| compound | ordered moment [μB], experimental |
|---|---|
| HoMn2O5 (Mn3+ site, helical order, for Mn, 1.5 K) | 3.4 |
| TbNi2B2C (staggered ordered moment, for Tb, in the basal plane) | 7.8 |